formula, source, thermal conductivity [W/(m K)]
"Yb0.2Lu1.8O3 (ceramic, 92 K)", lab-measured, 32
"Tl0.75Co4Sb11.25Sn0.75 (Im-3, filled skutterudite, lattice part, 298 K)", lab-measured, 2.1
"Au (commercially pure metal, 293 K)", lab-measured, 316
Pt (1800 K), lab-measured, 97
"MgO (ceramic, dense, fine-grained, typical value, 1773 K)", lab-measured, 6.5
"Nd (polycrystal, 1000 K)", lab-measured, 22
"Er2Zr2O7 (Fm-3m, ceramic, fluorite, corrected for 2-5% porosity, 473 K)", lab-measured, 1.37
Cu0.58Ni0.42 (373 K), lab-measured, 26.8
"TaSe2 (film, exfoliated, 45 nm thick, approximate, in the basal plane, 300 K)", lab-measured, 9
NbB2, lab-measured, 19.7
"TiO2 (P42/mnm, ceramic, rutile, 1400 K)", lab-measured, 3.3
"Al2O3 (ceramic, nominal 99.9% Al2O3, typical value, 373 K)", lab-measured, 27.6
"Al2O3 (ceramic, 298 K)", lab-measured, 32.9
Fe3O4 (453.2 K), lab-measured, 4.14
"Bi (solid at melting point, 544 K)", lab-measured, 7.6
"Ca2Mg5Si8O22(OH)2 (tremolite, natural, 298 K)", lab-measured, 4.69